Measured properties

Researchers measured KReF6 (for Re, 300 K) and found that its effective paramagnetic moment is 2.05 μB. When YbNiSi (Pnma, TiNiSi type, for Yb) is measured, the effective paramagnetic moment is 4.57 μB. Researchers measured Cr3As2 (earlier measurement, for Cr) and found that its effective paramagnetic moment is 2.3 μB. When Gd2O2Bi (I4/mmm, ThCr2Si2 type, for Gd) is measured, the effective paramagnetic moment is 7.9 μB. When Cs2NaDyCl6 (for Dy, 11 to 90 K) is measured, the effective paramagnetic moment is 10.77 μB. Researchers measured Dy (for Dy, along c) and found that its effective paramagnetic moment is 10.64 μB. Researchers measured Mn0.0296Cu0.9704 (slow-cooled solid solution, for Mn) and found that its effective paramagnetic moment is 5.19 μB. When ZnMnO3 (high-pressure phase, for Mn) is measured, the effective paramagnetic moment is 3.9 μB. Researchers measured TbNi2B2C (for Tb, in the basal plane, 150 to 300 K) and found that its effective paramagnetic moment is 10.48 μB. Researchers measured Er0.9Pr0.1 (polycrystal, average per rare-earth atom) and found that its effective paramagnetic moment is 9.25 μB. When VF2(H2O)4 (for V, 82 K) is measured, the effective paramagnetic moment is 3.78 μB. Researchers measured DyAs (Fm-3m, NaCl type, for Dy) and found that its effective paramagnetic moment is 10.1 μB.